{"formula": "Ar (solid, triple point)", "source": "experimental", "melting point [K]": 83.79}
{"formula": "MgO (Fm-3m, periclase)", "source": "experimental", "melting point [K]": 3173}
{"formula": "KReO4 (I41/a, scheelite)", "source": "experimental", "melting point [K]": 823}
{"formula": "HfSi (Pnma, B27)", "source": "experimental", "melting point [K]": 2415}
{"formula": "KAlSi3O8 (sanidine)", "source": "experimental", "melting point [K]": 1473}
{"formula": "AgI (α (bcc))", "source": "experimental", "melting point [K]": 825}
{"formula": "Mn (Im-3m, δ, bcc)", "source": "experimental", "melting point [K]": 1517}
{"formula": "LiSrAlF6 (P-31c, Cr3+-doped laser crystal)", "source": "experimental", "melting point [K]": 1039}
{"formula": "Tl5Te3 (In5Bi3 type, congruent, approximate)", "source": "experimental", "melting point [K]": 723}
{"formula": "B4C (congruent)", "source": "experimental", "melting point [K]": 2700}
{"formula": "Cu3AsS4 (may be onset of peritectic decomposition)", "source": "experimental", "melting point [K]": 923}
{"formula": "AlSb", "source": "experimental", "melting point [K]": 1356}
{"formula": "ThB4 (tetragonal)", "source": "experimental", "melting point [K]": 2755}
{"formula": "SO3 (cyclic S3O9 trimer form)", "source": "experimental", "melting point [K]": 290}
{"formula": "Mg3Sb2 (P-3m1, trigonal)", "source": "experimental", "melting point [K]": 1500}
{"formula": "AlN", "source": "experimental", "melting point [K]": 3070}
{"formula": "Na3Sb (P63/mmc, α)", "source": "experimental", "melting point [K]": 1130}
{"formula": "Mg2SiO4 (Pnma, forsterite)", "source": "experimental", "melting point [K]": 2158}
{"formula": "S2F10", "source": "experimental", "melting point [K]": 220.5}
{"formula": "InAs (cubic)", "source": "experimental", "melting point [K]": 1216}
{"formula": "Se (equilibrium melting temperature of polymeric selenium)", "source": "experimental", "melting point [K]": 494.2}
{"formula": "TiC", "source": "experimental", "melting point [K]": 3429}
{"formula": "Al11Ce3", "source": "experimental", "melting point [K]": 1508}
{"formula": "Cs2S2O7", "source": "experimental", "melting point [K]": 728}
{"formula": "Hg (solid, triple point)", "source": "experimental", "melting point [K]": 234.32}
{"formula": "Fe2O3 (hematite)", "source": "experimental", "melting point [K]": 1838}
{"formula": "Gd (cI)", "source": "experimental", "melting point [K]": 1585}
{"formula": "LaCl3", "source": "experimental", "melting point [K]": 1145}
{"formula": "Ag (IPTS-68 scale, freezing point at 1 atm)", "source": "experimental", "melting point [K]": 1235.1}
{"formula": "Se (hexagonal, grey)", "source": "experimental", "melting point [K]": 493}
{"formula": "KBO2 (trigonal)", "source": "experimental", "melting point [K]": 1213}
{"formula": "Na2CO3 (solid-liquid boundary of heat capacity table)", "source": "experimental", "melting point [K]": 1123}